Measured properties

[measured] Nb (Im-3m, polycrystal, bcc, recrystallized sheet, in vacuum, 873 K): Young's modulus = 113.2 GPa
[measured] Nb4AlC3 (413 MAX phase, in the basal plane): Young's modulus = 365 GPa
[measured] Fe78Si10B12 (amorphous): Young's modulus = 118 GPa
[measured] ErH2 (film): Young's modulus = 148 GPa
[measured] Ni (commercially pure, annealed): Young's modulus = 204 GPa
[measured] BeO (ceramic, wurtzite, 298 K): Young's modulus = 310 GPa
[measured] Nb50Ni50 (amorphous, metallic glass): Young's modulus = 141 GPa
[measured] TaBe12 (polycrystal, pressed, 96.0% dense, 1533 K): Young's modulus = 165.73 GPa